{"formula": "Mn0.07Hg0.93Te (band overlap of semimetal, from two-carrier Kane-band analysis, 77 K)", "source": "experimental", "gap (negative if inverted) [meV]": -65}